Experimental results

composition	refractive index (measured)
Sr2SiO4 (at 656.3 nm, least principal value)	1.722
Si (at 1660 nm, cubic)	3.47
CaMoO4 (at 589 nm, powellite, in the basal plane)	1.974
LiNb0.03Ta0.97O3 (at 850 nm, along c, 293 K)	2.1545
K2C2O6 (least principal value)	1.388
CsI (at 589 nm, cubic, 297 K)	1.7852
InSb (at 826.6 nm)	4.42
Na6MgB24O40(H2O)22 (P21/m, at 589 nm, rivadavite, greatest principal value)	1.497
BeAl2O4 (at 589 nm, chrysoberyl, natural alexandrite, Burma, least principal value)	1.746
Se (amorphous, film, at 629.7 nm)	2.81
KH2PO4 (at 600 nm, in air, along c)	1.468
K2S2O8 (P-1, at 589 nm, triclinic, least principal value)	1.4609
TiO2 (P42/mnm, at 589 nm, rutile, along c)	2.895
Be3Al2Si6O18 (beryl, emerald, green light, along c)	1.578
AlN (P63mc, film, at 620 nm, wurtzite, MBE film on Si(111), density 3.0 g/cm3, about 10% below bulk, 298 K)	2.05
LiNbO3 (at 150000 nm, at 2 THz, along c)	5.2
SiO2 (amorphous, film, deposited from SiCl4 with H2-CO2 at 1220 C)	1.46
Mg2Al4Si5O18 (at 589 nm, cordierite, least principal value)	1.538
K2Mg(SO4)2(H2O)6 (at 589 nm, picromerite, anisotropic crystal)	1.4629
MnS (at 589 nm, alabandite)	2.7
AlH(UO2)(PO4)(OH)3(H2O)4 (at 589 nm, ranunculite, greatest principal value)	1.67
Al2O3 (sapphire, mean index)	1.762
CuI (F-43m, at 5300 nm, zincblende)	2.178
Al3(PO4)2(OH)3(H2O)5 (at 589 nm, wavellite)	1.54
Pr2O2(SO4) (at 589 nm, texasite, middle principal value)	1.917
MgO (at 4300 nm, 298 K)	1.66
Ca2ZnSi2O7 (at 589 nm, hardystonite, in the basal plane)	1.669
AlAsO4 (at 589 nm, along c)	1.608
KCl (at 486.1 nm)	1.4981
Ca4Mn3(BO3)3(CO3)O3 (P63, at 589 nm, gaudefroyite, in the basal plane)	1.81
CsB12Be4Al4O28 (P-43m, at 589 nm, rhodizite)	1.6935
MnSe (long-wavelength limit, n infinity)	2.83